Mg1.8Fe0.2SiO4 (olivine, along IW oxygen buffer, for Cr, along c) by measurement -> diffusion prefactor D0 0.00224 cm²/s
Fe (polycrystal, γ, for V, 1393 to 1653 K) by measurement -> diffusion prefactor D0 0.25 cm²/s
SiC (α, n-type, for B, 2073 to 2523 K) by measurement -> diffusion prefactor D0 160 cm²/s
Li (6Li tracer in Li of natural isotopic composition, for Li, 333 to 443 K) by measurement -> diffusion prefactor D0 0.12 cm²/s
Si (for H, 300 to 973 K) by measurement -> diffusion prefactor D0 4.2e-05 cm²/s
Ni61Sn39 (P63/mmc, B8_2, for Ni, along c) by measurement -> diffusion prefactor D0 0.95 cm²/s
Zr (β, for O, 1323 to 2073 K) by measurement -> diffusion prefactor D0 0.98 cm²/s
AlSb (for Cu) by measurement -> diffusion prefactor D0 0.0035 cm²/s